Reported measurements

Ce (3d5/2, for Ce) by measurement -> core-level binding energy 883.8 eV
GeO2 (O 1s, average of database entries, for O) by measurement -> core-level binding energy 532.1 eV
Se (L2 (2p1/2), for Se) by measurement -> core-level binding energy 1476 eV
Sm (3p3/2, for Sm) by measurement -> core-level binding energy 1420 eV
W (4f, surface with chemisorbed CO, referenced to Fermi level, for W) by measurement -> core-level binding energy 30.7 eV
SiC (Si 2p, substrate under epitaxial graphene after Au deposition, for Si) by measurement -> core-level binding energy 101.75 eV
Al2S3 (2p, for Al) by measurement -> core-level binding energy 74.8 eV
Na2S (S 2p, for S) by measurement -> core-level binding energy 160.8 eV
Bi (N5 (4d5/2), for Bi) by measurement -> core-level binding energy 440 eV
Ga2O3 (powder, 3d3/2, C 1s at 284.6 eV, for Ga) by measurement -> core-level binding energy 20.4 eV
Cu2O (powder, Cu 2p1/2, for Cu) by measurement -> core-level binding energy 952.5 eV
BaSO4 (3d3/2, for Ba) by measurement -> core-level binding energy 796 eV